Reported measurements

Researchers measured NaFeP2O7 (I (low temperature)) and found that its monoclinic angle β is 109.23 °. When In3Pb4Bi7S18 (monoclinic) is measured, the monoclinic angle β is 97.07 °. Researchers measured MgSO4(H2O) (kieserite) and found that its monoclinic angle β is 117.7 °. When SrGa2Si2O8 (paracelsian type) is measured, the monoclinic angle β is 90.68 °. When O (α, solid oxygen, below -243.3 C) is measured, the monoclinic angle β is 132.53 °. When NaBa3Si2B7O16(OH)4 (garrelsite) is measured, the monoclinic angle β is 114.21 °. Researchers measured AmBr3(H2O)6 (monoclinic hexahydrate) and found that its monoclinic angle β is 92.75 °. When CuAl4(SO4)(OH)12(H2O)3 (chalcoalumite) is measured, the monoclinic angle β is 95.88 °. Researchers measured KSmGeSe4 (monoclinic) and found that its monoclinic angle β is 108.22 °. When SmIr3B2 (ErIr3B2 type) is measured, the monoclinic angle β is 90.8 °. When K2NbF7 (monoclinic) is measured, the monoclinic angle β is 90 °. When NiYb2Be2Si2O10 (gadolinite type) is measured, the monoclinic angle β is 90.02 °. Researchers measured (NH4)2Na2Hg(P3O9)2 and found that its monoclinic angle β is 92.58 °. Researchers measured Cs2Mo7O22 and found that its monoclinic angle β is 122.71 °. When SrThO3 (monoclinic distorted perovskite) is measured, the monoclinic angle β is 117.38 °. When PbCo3(P2O7)2 is measured, the monoclinic angle β is 111.94 °. When CoGe (Ni3Sn4 type) is measured, the monoclinic angle β is 101.1 °. When NaLiYb2F8 is measured, the monoclinic angle β is 90 °. Researchers measured Sc2Si2O7 (thortveitite) and found that its monoclinic angle β is 103.13 °. When FePS3 (FePS3 type) is measured, the monoclinic angle β is 107.1 °. When NaGaGe3Se8 (monoclinic, 153 K) is measured, the monoclinic angle β is 101.75 °. When Na2ZnSi3O8 (monoclinic) is measured, the monoclinic angle β is 103.7 °. When KAlSi3O8 (orthoclase (adularia)) is measured, the monoclinic angle β is 116.1 °. Researchers measured KN2H3BH3 (298 K) and found that its monoclinic angle β is 108.26 °.